- KAl11O17 (beta alumina, ideal formula; beta alumina normally has excess cation): unit cell (experimental) a = 5.596 Å, c = 22.73 Å
- B (II-tetragonal): unit cell (experimental) a = 10.12 Å, c = 14.14 Å
- H2O (P63/mmc, hexagonal ice): unit cell (experimental) a = 4.5 Å, c = 7.3 Å
- Kr (Fm-3m, fcc, below -157.39 C): unit cell (experimental) a = 5.81 Å
- WSe2: unit cell (experimental) a = 3.28 Å
- Ag0.952Sb0.048 (1939 angstrom, possibly kX, 291 K): unit cell (experimental) a = 4.106 Å
- Cu2GeSe3 (tetragonal): unit cell (experimental) a = 5.589 Å, c = 5.485 Å
- CaB6O10(H2O)5 (gowerite): unit cell (experimental) a = 11.03 Å, b = 16.4 Å, c = 6.577 Å
- Ca(OH)Cl (P63mc, Cd(OH)Cl type (C27)): unit cell (experimental) a = 3.86 Å, c = 9.9 Å
- VC (Fm-3m, NaCl type): unit cell (experimental) a = 4.182 Å
- Dy (P63/mmc, hcp, 293 K): unit cell (experimental) a = 3.585 Å, c = 5.659 Å
- LaSi: unit cell (experimental) b = 4.02 Å, c = 6.04 Å